Experiment gives CdCr2Se4 (Fd-3m, spinel, 298 K) a density of 5.675 g/cm³. Experiment gives MnAl(PO4)(OH)2(H2O) (eosphorite, mineral specific gravity) a density of 3.08 g/cm³. Experiment gives CdO (Fm-3m, rock salt, 300 K) a density of 8.2386 g/cm³. Experiment gives CaMg(CO3)2 (R-3, dolomite, mineral, specific gravity) a density of 2.86 g/cm³. Experiments find that NaLiAl2(Al2Si2O10)(OH)2 (ephesite, printed as specific gravity) has a density of 2.9 g/cm³. Experiment gives P4S3 (Pnma, X-ray density from measured cell) a density of 2.06 g/cm³. Experiment gives C (diamond, CVD) a density of 3.5 g/cm³. Experiments find that CdS (P63mc, greenockite, artificial, 298 K) has a density of 4.82 g/cm³. Experiments find that NaAl11O17 (P63/mmc, diaoyudaoite, X-ray density from cell) has a density of 3.21 g/cm³. Experiment gives FeS2 (Pa-3, pyrite, natural mineral, typical average) a density of 5.01 g/cm³. Experiments find that TiO2 (rutile, natural, 298 K) has a density of 4.244 g/cm³. Experiments find that NaNiO2 (monoclinic low-temperature form) has a density of 4.72 g/cm³. Experiment gives MoB (α, tetragonal) a density of 8.77 g/cm³. Experiment gives B (beta rhombohedral, 293 K) a density of 2.333 g/cm³. Experiments find that KAl3(SO4)2(OH)6 (alunite) has a density of 2.67 g/cm³. Experiments find that MgCl2(H2O)6 (C2/m, bischofite) has a density of 1.56 g/cm³. Experiment gives MgB3O3(OH)5(H2O)5 (P21/c, inderite, measured specific gravity) a density of 1.8 g/cm³. Experiment gives Fe3Al2(SiO4)3 (Ia-3d, garnet, given as specific gravity) a density of 4.3 g/cm³. Experiment gives K8In8Ge5As17 (monoclinic, calculated from X-ray cell) a density of 4.444 g/cm³. Experiments find that CaSiO3 (P-1, α) has a density of 2.912 g/cm³. Experiments find that Sr(NO3)2 (cubic, directly measured density) has a density of 2.986 g/cm³. Experiment gives Ca2Si3O7(OH)2(H2O) (gyrolite, natural mineral, Fort Point, minor Na) a density of 2.39 g/cm³. Experiment gives K (293 K) a density of 0.85 g/cm³. Experiment gives V (Im-3m, bcc, 293 K) a density of 6.17 g/cm³.